formula	unit cell (lab-measured)
Ni2MnGa (10M martensite, pseudo-tetragonal cell, nominal composition)	a = 5.94 Å, c = 5.59 Å
ZrFe2 (P63/mmc, MgNi2 type (C36))	a = 4.96 Å, c = 16.2 Å
MgO (face-centred cubic)	a = 4.2 Å
Pb6Ni9(TeO6)5 (hexagonal)	a = 10.26 Å, c = 13.55 Å